Laboratory data

## YBa2Cu3O6.84
Measured results
superconducting temperature: 83.7 K

## La (cubic)
Measured results
superconducting temperature: 6 K

## CaLaBaCu2.79Fe0.21O7 (ceramic, onset of diamagnetic transition)
Measured results
superconducting temperature: 39 K

## (V0.913Hf0.087)3Ga (Pm-3n, Cr3Si type)
Measured results
superconducting temperature: 6.4 K

## V3Ga (highest reported)
Measured results
superconducting temperature: 15.1 K

## YBa2Cu3O7 (optimal doping)
Measured results
superconducting temperature: 92 K

## TlBa1.8La0.2CuO5
Measured results
superconducting temperature: 45 K

## YBa2Cu3O7 (film, zero resistance, 24 nm c-axis film on YSZ)
Measured results
superconducting temperature: 87.2 K

## Hg (rhombohedral)
Measured results
superconducting temperature: 4.15 K

## Fe1.07Te0.5Se0.5 (polycrystal, approximate, nominal composition, sintered)
Measured results
superconducting temperature: 14 K

## RuSr2GdCu2O8 (ceramic, Ru-1212, zero resistance; oxygen deficient, 8-delta)
Measured results
superconducting temperature: 45 K

## Ga (I)
Measured results
superconducting temperature: 1.091 K

## Nb0.85Zr0.15 (arc-melted, annealed at 1000 C)
Measured results
superconducting temperature: 10.8 K

## Tl2Ba2CuO6 (tetragonal, approximate, metal sites fully occupied)
Measured results
superconducting temperature: 90 K

## Ta35Nb35Hf5Re10Ti15 (Im-3m, bcc, arc-melted, nominal composition)
Measured results
superconducting temperature: 3.25 K

## Ti3Sb (Pm-3n, A15)
Measured results
superconducting temperature: 5.6 K

## PbMo6S7.9Se0.1
Measured results
superconducting temperature: 12.5 K

## LuBa2Cu3O7 (Pmmm, 123, maximum Tc; O7-delta)
Measured results
superconducting temperature: 93 K

## HgBa2CaCu2O6 (Hg-1212, oxygen content 6+delta; annealed in oxygen at 200 °C, 10 h then 35 h)
Measured results
superconducting temperature: 126 K

## La1.85Sr0.15CuO4 (film, 90 nm thick (001) film)
Measured results
superconducting temperature: 44 K

## LaFePO (undoped)
Measured results
superconducting temperature: 5 K

## MoRe3 (I-43m, A12)
Measured results
superconducting temperature: 9.25 K

## HgBa2CuO4 (maximum Tc, optimal doping)
Measured results
superconducting temperature: 95 K

## Al (Fm-3m, fcc)
Measured results
superconducting temperature: 1.19 K

## Tl2Ba2CuO6 (tetragonal, 2201)
Measured results
superconducting temperature: 90 K

## U
Measured results
superconducting temperature: 0.2 K

## Ta0.50Ti0.50 (bcc)
Measured results
superconducting temperature: 8.8 K

## MoC (zero field)
Measured results
superconducting temperature: 8 K

## Ti0.85Mn0.15 (as-cast, read from plotted data)
Measured results
superconducting temperature: 2.7 K

## Ba0.6K0.4BiO3 (cubic, approximate, optimal doping)
Measured results
superconducting temperature: 30 K

## (Ni0.33Zr0.67)0.95Co0.05 (amorphous)
Measured results
superconducting temperature: 2.4 K

## Tl2Ca2Ba2Cu3O10 (ceramic, 2223, zero resistivity)
Measured results
superconducting temperature: 114 K